Values from experiment

## Cd(OH)2 (fresh precipitate, 298 K)
Measured results
formation enthalpy: -561 kJ/mol

## MoO2 (298 K)
Measured results
formation enthalpy: -550 kJ/mol

## AgCl (298.15 K)
Measured results
formation enthalpy: -127 kJ/mol

## HfF4 (ZrF4 type)
Measured results
formation enthalpy: -1930 kJ/mol

## CrCl3 (D0_4, trigonal, 298 K)
Measured results
formation enthalpy: -555 kJ/mol

## HgS (red, 298 K)
Measured results
formation enthalpy: -54 kJ/mol

## Sn (Fd-3m, gray, 286.2 K)
Measured results
formation enthalpy: -2.2 kJ/mol

## Na2TiO3 (A, 298 K)
Measured results
formation enthalpy: -1580 kJ/mol

## NiF2 (rutile)
Measured results
formation enthalpy: -652 kJ/mol

## MoO3(H2O) (298 K)
Measured results
formation enthalpy: -1080 kJ/mol

## UTeO5 (298.15 K)
Measured results
formation enthalpy: -1610 kJ/mol

## CuO (298 K)
Measured results
formation enthalpy: -155 kJ/mol

## TiN (Fm-3m, NaCl type)
Measured results
formation enthalpy: -337 kJ/mol

## LiUO3 (298.15 K)
Measured results
formation enthalpy: -1520 kJ/mol

## CdS (298 K)
Measured results
formation enthalpy: -162 kJ/mol

## Al2SiO5 (sillimanite, 298 K)
Measured results
formation enthalpy: -2580 kJ/mol

## Yb2Se3O9 (298 K)
Measured results
formation enthalpy: -2780 kJ/mol

## ZrI4 (298 K)
Measured results
formation enthalpy: -485 kJ/mol

## MgSiO3 (ilmenite, 298 K)
Measured results
formation enthalpy: -1490 kJ/mol

## CuAsSe2 (298 K)
Measured results
formation enthalpy: -74 kJ/mol

## ZnS (sphalerite, 298 K)
Measured results
formation enthalpy: -207 kJ/mol

## B10H14 (monoclinic)
Measured results
formation enthalpy: -39 kJ/mol

## CuO (298 K)
Measured results
formation enthalpy: -162 kJ/mol

## InCl (cubic)
Measured results
formation enthalpy: -186 kJ/mol